CoAl0.1Fe1.9O4 (spinel, Fe3+ on octahedral B site, for Fe, 10 K) was studied experimentally, and its ordered moment equals 4.8 μB.
SmRu4P12 (for Sm) was studied experimentally, and its ordered moment equals 0.3 μB.
As measured, CeMn2Si2 (approximate, common to the compound series, for Mn, 80 K) is found to have an ordered moment of 1.8 μB.
HoCoSi2 (Cmcm, CeNiSi2 type, for Ho, 4.2 K) was studied experimentally, and its ordered moment equals 6.7 μB.
As measured, Nd0.55Y0.45MnO3 (b component amplitude of incommensurate cycloid, for Mn, along b, 2 K) is found to have an ordered moment of 2.8 μB.
As measured, Mn1.03Pd0.97 (P4/mmm, CuAuI type, for Mn, 298 K) is found to have an ordered moment of 4.3 μB.
As measured, YBa2Cu3O6 (Cu(2) site, low temperature, oxygen content 6.0 to 6.2, for Cu) is found to have an ordered moment of 0.64 μB.
Fe3Si (Fm-3m, Cu2MnAl type, Fe I site, for Fe) was studied experimentally, and its ordered moment equals 1.5 μB.
UPt3 (very weak order, possibly from crystalline imperfections, for U, along b) was studied experimentally, and its ordered moment equals 0.02 μB.
PuSb (for Pu) was studied experimentally, and its ordered moment equals 0.63 μB.
As measured, ErVO3 (distorted perovskite, for V, 4.2 K) is found to have an ordered moment of 1.2 μB.
As measured, CaMnO3 (Pnma, orthorhombic perovskite, for Mn) is found to have an ordered moment of 2.8 μB.
As measured, Mn4N (face-centre site, antiparallel to corner moment, for Mn) is found to have an ordered moment of 0.9 μB.
As measured, TbMn2Si2 (for Mn) is found to have an ordered moment of 1.7 μB.
As measured, AlCMn3 (perovskite type, for Mn) is found to have an ordered moment of 1.2 μB.
ErAl2 (for Er) was studied experimentally, and its ordered moment equals 8.8 μB.